Values from experiment

Cd3As2 (film, 4% Ni-doped thin film, sheet density 1.4e12 cm-2, Hall, 3 K) by measurement -> electron mobility 560 cm²/(V s)
InP (3e+16 carriers per cm³, n-type, Si-doped, compensated, 297 K) by measurement -> electron mobility 3360 cm²/(V s)
SnO2 (film, 1.2e+21 carriers per cm³, F-doped, degenerate n-type) by measurement -> electron mobility 18 cm²/(V s)
InP (film, 1e+14 carriers per cm³, undoped epitaxial layer, 4000 G, Hall, 77 K) by measurement -> electron mobility 150000 cm²/(V s)
GaAs (n-type, 9.0e13 cm-3 donors, 7.0e13 cm-3 acceptors, 14 um thick sample, 77 K) by measurement -> electron mobility 160000 cm²/(V s)
ZnSe (film, as-grown homoepitaxial LPE layer, high resistivity) by measurement -> electron mobility 80 cm²/(V s)
Ag2S (approximate, undoped) by measurement -> electron mobility 100 cm²/(V s)
GaAs (F-43m, 1e+17 carriers per cm³, zincblende, 77 K) by measurement -> electron mobility 5200 cm²/(V s)
GaAs (film, 9.7e+13 carriers per cm³, n-type vapour phase epitaxial, carriers given as N_D-N_A, Hall, 295 K) by measurement -> electron mobility 8500 cm²/(V s)
GaAs (approximate, ionized impurities photoneutralized by illumination, 4 K) by measurement -> electron mobility 2000000 cm²/(V s)
In2O3 (293 K) by measurement -> electron mobility 160 cm²/(V s)
In2O3 (amorphous, film, 3e+20 carriers per cm³, H-doped n-type, as deposited, Hall) by measurement -> electron mobility 55.8 cm²/(V s)
GaAs (film, 1.6e+14 carriers per cm³, n-type, vapor phase epitaxial, Hall, 300 K) by measurement -> electron mobility 8160 cm²/(V s)
NbO2 (low-temperature phase (distorted rutile), polaron, in the basal plane, drift, 300 K) by measurement -> electron mobility 0.009 cm²/(V s)
Ga0.90Al0.10Sb (film, n-type, Te-doped, apparent mobility, Hall, 77 K) by measurement -> electron mobility 2350 cm²/(V s)
SiC (6H, along c) by measurement -> electron mobility 50 cm²/(V s)